Values from experiment

Q: What melting point has been measured for Zn4Sb3 (β)?
A: 841 K.

Task: give the experimental result for Sb (I).
Answer: melting point 903.7 K